Reported measurements

CaCO3 (oP20) | lab-measured | unit cell a = 4.95 Å
(Cu0.75Mo0.25)Sr2(Ce0.67Y0.33)3Cu2O11 (P4/mmm, O11+delta) | lab-measured | unit cell a = 3.829 Å, c = 16.8 Å